compound	extinction coefficient (measured)
Hf (at 1240 nm, along c)	3
Ni2Si (film, at 619.9 nm, polycrystalline film)	2.452
Cr5Si3 (film, at 1549.8 nm, polycrystalline film)	2.669
CdSe (at 632.8 nm)	0.27
Rb (film, at 578 nm)	1.19
BeO (ceramic, at wavelengths 0.88-5 mm)	0.002
Au (at 600 nm)	3
InAs (at 282 nm, 300 K)	2.735
Ag (film, at 550 nm, indicative, varies with preparation)	3.32
Al2O3 (amorphous, film, at 515 nm)	0.0023
InP (at 193 nm, 298 K)	2
Te (at 488 nm, in the basal plane)	3.76
Sb2Se3 (at 800 nm, crystalline state)	0.402
Si (at 345.3 nm)	2.987
TiO2 (at 355 nm)	0.173
Pt (film, at 550 nm, indicative, varies with preparation)	3.715
Ag (at 10600 nm)	75.3
Cu (at 532 nm)	2.87
Cr3Si (film, at 590.4 nm, polycrystalline film)	1.495
Ag (at 580 nm)	3.68
Pt (film, at 600 nm)	4.5
In0.44Sn0.03O0.53 (amorphous, film, at 730 nm, 200 nm film, UV-assisted PLD)	0.003
Rh (at 10000 nm, bulk sample)	41.76
Ge (film, at 550 nm, indicative, varies with preparation)	1.975
GaAs (film, at 82.66 nm, polycrystalline flash-evaporated film)	0.28
InSb (at 400 nm)	2.015
La (at 404.6 nm, in vacuum)	2.33
Cu (at 620 nm)	3.6525
Au (film, at 700 nm)	3.842
Au (at 488 nm)	1.57
V (at 488 nm)	2.92
Au (at 400 nm, 298 K)	1.8389